Values from experiment

Q: What formation enthalpy has been measured for PbSO4 (291 K)?
A: -218.5 kcal/mol.

Q: What formation enthalpy has been measured for Mg2Sn (298 K)?
A: -18.3 kcal/mol.